Experiment gives Zr0.92Sc0.16O2.08 (ZrO2 + 8 mol% Sc2O3, for O) an activation energy of ionic conduction of 15 kcal/mol.
Experiment gives H2O (ice I, DC conductivity, for H, 263 K) an activation energy of ionic conduction of 11 kcal/mol.
Experiment gives NH4H2PO4 (extrinsic, Ba doped, for H) an activation energy of ionic conduction of 10 kcal/mol.
Experiment gives Zr0.82Ca0.18O1.82 (Fm-3m, fluorite, for O, 1271 to 1745 K) an activation energy of ionic conduction of 26 kcal/mol.